Reported measurements

Hf (298 K) by measurement -> standard entropy 43.5 J/(mol K)